composition & method & thermal conductivity [W/(m K)] \\
\hline
Os (P63/mmc, hcp) & experiment & 86.2 \\
BeO (ceramic, 873 K) & experiment & 62.8 \\
Al2O3 (ceramic, alumina) & experiment & 37 \\
TiB2 (typical value, 873.2 K) & experiment & 63 \\
PbO (ceramic, not fully dense, bulk density 7.98 g/cm3, 311 K) & experiment & 2.77 \\
BaSO4 (barite) & experiment & 2.5 \\
Tm (along c, 200 K) & experiment & 23.5 \\
Fe (α, 600 K) & experiment & 54.7 \\
Au (373 K) & experiment & 312 \\
Mo (200 K) & experiment & 148.4 \\
Al23O27N5 (ALON) & experiment & 13 \\
U (293 K) & experiment & 27.6 \\